Values from experiment

- Cu0.9Ni0.1 (annealed or cold-worked, 80 K): resistivity (experimental) 13 μΩ cm
- W2B5: resistivity (experimental) 50.2 μΩ cm
- Zn (pure, 291 K): resistivity (experimental) 6.057 μΩ cm
- Be (273.2 K): resistivity (experimental) 3.02 μΩ cm
- Ir (fcc): resistivity (experimental) 5.5 μΩ cm
- Tl (residual resistivity subtracted, 295 K): resistivity (experimental) 16.4 μΩ cm
- Zn (polycrystal, wire, given as conductivity, 288 K): resistivity (experimental) 5.9 μΩ cm
- Ta (pure bulk, 300 K): resistivity (experimental) 13.5 μΩ cm
- Pd (Fm-3m, fcc, 273 K): resistivity (experimental) 10.8 μΩ cm
- Mn (residual resistivity subtracted, 295 K): resistivity (experimental) 139 μΩ cm
- As (residual resistivity subtracted, 80 K): resistivity (experimental) 4.5 μΩ cm
- Pb (heading says room temperature, text says near 0 C): resistivity (experimental) 19.8 μΩ cm
- Rh (298 K): resistivity (experimental) 5.05 μΩ cm
- Ta (bulk, 298 K): resistivity (experimental) 13.1 μΩ cm
- Cr2AlC (300 K): resistivity (experimental) 72 μΩ cm
- Pu (β, 473 K): resistivity (experimental) 110 μΩ cm
- Al (99.996% purity): resistivity (experimental) 2.65 μΩ cm
- Sn (metallic Sn, typical value): resistivity (experimental) 12 μΩ cm
- Nb (standard conditions): resistivity (experimental) 12.5 μΩ cm
- Ca (350 K): resistivity (experimental) 4.09 μΩ cm
- Al73Mn27 (T-phase, electrical conductivity, 298 K): resistivity (experimental) 5080 μΩ cm
- CrO2 (P42/mnm, rutile, lowest reported value, 298 K): resistivity (experimental) 140 μΩ cm
- Cu0.91Zn0.09 (brass, 90.9% Cu 9.1% Zn, 293 K): resistivity (experimental) 3.6 μΩ cm
- Ni (273 K): resistivity (experimental) 6.38 μΩ cm
- Cu0.951Zn0.049 (polycrystal, 95 wt% Cu, 293 K): resistivity (experimental) 2.92 μΩ cm
- ZrN0.92 (300 K): resistivity (experimental) 20 μΩ cm
- Mn (cubic, 295 K): resistivity (experimental) 139 μΩ cm
- Cs (printed as conductivity, 298 K): resistivity (experimental) 20 μΩ cm
- Pr (polycrystal, 573.2 K): resistivity (experimental) 96 μΩ cm
- Pd (295 K): resistivity (experimental) 10.5 μΩ cm
- U (polycrystal, α, 99.86% pure, rolled strip annealed 8 h at 600 °C, 293 K): resistivity (experimental) 29.9 μΩ cm
- Ni0.78Fe0.22: resistivity (experimental) 20 μΩ cm